Values from experiment

formula & method & Knoop hardness [GPa] \\
\hline
C (Fd-3m, (111) face, diamond, type II, 1 kg load, along [110], 298 K) & experiment & 75 \\
Si & experiment & 10 \\
AlSb & experiment & 4 \\
C (amorphous, film, a-C, as-deposited carbon coating, before ion nitriding) & experiment & 10.74 \\
C (Fd-3m, diamond) & experiment & 63 \\
SiC (ceramic, mixed 4H and 6H, 100 g load, 1 wt% C added, 0.38 wt% O in powder) & experiment & 27.01 \\
SiC (ceramic, 2000 g load, mixed 4H/6H, powder with 0.38 wt% O) & experiment & 21.1 \\
BaTiO3 (poled, long indent axis parallel to poling direction, load 0.25-1 N) & experiment & 4.35 \\
TiC0.8 (ceramic, 100 g load, combustion synthesised and dynamically compacted, 98+% dense) & experiment & 20.4 \\
HfB2 (P6/mmm, AlB2 type) & experiment & 23.54 \\
B4.3C (HK0.1, surface parallel to c, 298 K) & experiment & 33.8 \\
SiC (ceramic, 2.2 wt% Al4C3 additive, hot pressed 2200 C, mixed polytypes) & experiment & 20 \\